Si3N4 (bulk value) by measurement -> Young's modulus 317 GPa
Fe (α, bcc, 298 K) by measurement -> Young's modulus 207 GPa
Ta (773 K) by measurement -> Young's modulus 172 GPa
Cd by measurement -> Young's modulus 67 GPa
SiO2 (film, CMOS intermetal oxide film) by measurement -> Young's modulus 65 GPa
WC (hexagonal) by measurement -> Young's modulus 690 GPa
Pt (polycrystal, cast, 291 K) by measurement -> Young's modulus 168 GPa
Ho by measurement -> Young's modulus 67 GPa